Measured properties

Measurements on CeCO3F (bastnasite, natural mineral, specific gravity, Ce partly replaced by other rare earths) yield a density of 5 g/cm³.

By experiment, one obtains for MgCO3 (magnesite, printed as specific gravity) a density of 3 g/cm³.

By experiment, one obtains for Ca2(UO2)3O2(PO4)2(H2O)7 (Pbca, phurcalite) a density of 4.22 g/cm³.

By experiment, one obtains for La (listed as specific gravity) a density of 6.166 g/cm³.